composition, source, unit cell
MgFe4(SO4)6(OH)2(H2O)20 (magnesiocopiapite), experimental, "a = 7.37 Å, b = 18.89 Å"
Cu20FePb2S15 (betekhtinite), experimental, "a = 3.85 Å, b = 14.67 Å, c = 22.8 Å"
RbCaF3 (perovskite type), experimental, a = 4.452 Å
BiCrO3 (triclinic perovskite type), experimental, "a = 3.9 Å, b = 3.87 Å, c = 3.9 Å"
Zn3(AsO4)2(H2O)8 (koettigite), experimental, b = 13.34 Å
"NiGa4 (γ-brass type with voids, approximate composition)", experimental, a = 8.42 Å
"Ba4.2Nd8.2BiTi18O54 (ceramic, subcell, ignoring doubled c)", experimental, c = 3.852 Å
"BaPt2 (Fd-3m, C15)", experimental, a = 7.947 Å
Ni2Si (orthorhombic), experimental, "a = 4.99 Å, b = 3.72 Å, c = 7.06 Å"
"BeSiZr (P63/mmc, Ni2In type)", experimental, "a = 3.71 Å, c = 7.19 Å"
"TbMn2 (P63/mmc, MgZn2 type (C14))", experimental, "a = 5.39 Å, c = 8.786 Å"
"KLiMg2Si4O10F2 (taeniolite, synthetic)", experimental, "a = 5.27 Å, b = 9.13 Å, c = 10.12 Å"
TaC, experimental, a = 4.456 Å
ErNi3Ga2 (HoNi2.6Ga2.4 type), experimental, "a = 8.65 Å, c = 4.12 Å"
"NbN (P63/mmc, B_i)", experimental, "a = 2.959 Å, c = 11.271 Å"
"GdAs (Fm-3m, NaCl type)", experimental, a = 5.854 Å
YCuGe (AlB2 type), experimental, "a = 4.217 Å, c = 3.696 Å"
MgCl2(H2O)6 (bischofite), experimental, "a = 9.92 Å, b = 7.16 Å, c = 6.11 Å"
Na4SnSe4 (tetragonal), experimental, a = 8.169 Å
Si (cubic), experimental, a = 5.431 Å
Bi, experimental, "a = 4.55 Å, c = 11.85 Å"
"KCa2Be2AlSi12O30(H2O) (P6/mcc, milarite)", experimental, "a = 10.34 Å, c = 13.758 Å"
RbTiOPO4 (KTP type), experimental, "a = 12.964 Å, b = 6.498 Å, c = 10.563 Å"
NH4I3 (orthorhombic), experimental, "a = 6.653 Å, b = 9.679 Å, c = 10.842 Å"